EuTe (Fm-3m) was studied experimentally, and its zone-centre TO phonon equals 102.3 cm⁻¹.
As measured, CsBr (Pm-3m, CsCl type) is found to have a zone-centre TO phonon of 73 cm⁻¹.
As measured, GaAs (ZnS structure, 4 K) is found to have a zone-centre TO phonon of 273 cm⁻¹.
As measured, LiF (film, 298 K) is found to have a zone-centre TO phonon of 305 cm⁻¹.
Pb0.724Sr0.276Se (film, PbSe-like mode) was studied experimentally, and its zone-centre TO phonon equals 51 cm⁻¹.
As measured, SrF2 (Fm-3m, fluorite, 300 K) is found to have a zone-centre TO phonon of 213 cm⁻¹.
As measured, GaN (α, E1, in the basal plane) is found to have a zone-centre TO phonon of 560.08 cm⁻¹.
C (Fd-3m, diamond, TO and LO equal) was studied experimentally, and its zone-centre TO phonon equals 1332.5 cm⁻¹.
GaAs (F-43m, zincblende) was studied experimentally, and its zone-centre TO phonon equals 267 cm⁻¹.
BaF2 (Fm-3m, fluorite, infrared-active F1u mode) was studied experimentally, and its zone-centre TO phonon equals 184 cm⁻¹.
NH4Br (II, disorder-activated Raman band assigned to zone-centre TO, 256 K) was studied experimentally, and its zone-centre TO phonon equals 154 cm⁻¹.
C (Fd-3m, film, diamond, microwave CVD, low methane concentration) was studied experimentally, and its zone-centre TO phonon equals 1333 cm⁻¹.